[measured] Pt (298 to 373 K): linear thermal expansion coefficient = 9.07 10⁻⁶/K
[measured] La0.58Sr0.4Co0.2Fe0.8O3 (ceramic, oxygen-deficient, 98.5% dense, 293 to 973 K): linear thermal expansion coefficient = 14.6 10⁻⁶/K